Measured properties

By experiment, one obtains for RbH (Fm-3m, rock-salt, for Rb-H) a bond length of 3.02 Å.
Measurements on CaBePO4F (herderite, shortest of four, for P-O) yield a bond length of 1.51 Å.
By experiment, one obtains for KMg3AlSi3O10(OH)2 (phlogopite, mean, octahedral M1 site, for Mg-O) a bond length of 2.056 Å.
Measurements on Na3As (AsNa3 type (hP8), for Na-As) yield a bond length of 2.94 Å.
By experiment, one obtains for Ca12Al14O33 (I-43d, cubic, average over 7 neighbours, for Ca-O) a bond length of 2.425 Å.
By experiment, one obtains for ZrI2 (CdX2 type (layered), for Zr-I) a bond length of 2.97 Å.
By experiment, one obtains for Fe3(SO4)4(H2O)14 (P-1, roemerite, S(1)-O(3), for S-O) a bond length of 1.469 Å.
By experiment, one obtains for CaPO3F(H2O)2 (one of three inequivalent P-O bonds, for P-O) a bond length of 1.515 Å.
By experiment, one obtains for MoOCl4(HCl) (P21/c, for Mo-O) a bond length of 1.64 Å.
By experiment, one obtains for HoH1.98 (for Ho-H) a bond length of 2.24 Å.
Measurements on Eu4B4O11F2 (C2/c, shortest Eu-O, Eu2 site, for Eu-O, 293 K) yield a bond length of 2.307 Å.
Measurements on (NH4)2SO4 (Pna21, ferroelectric, N(1)-H(1), low temperature, for N-H) yield a bond length of 0.99 Å.